Reported measurements

Ti2O3 (at 589 nm, maximum over orientations, anisotropic) by measurement -> reflectance 20.4 %
Co (at 563.5 nm, along c) by measurement -> reflectance 64.2 %
CuFe2S3 (Pnma, at 546 nm, cubanite, R2, maximum of bireflectance, polished section) by measurement -> reflectance 39.4 %
GaAs (at 500 nm, mainly polished surfaces, 298 K) by measurement -> reflectance 39 %